Measured properties

Measurements on Cu (99.95% Cu, 293 K) yield a resistivity of 1.71 μΩ cm.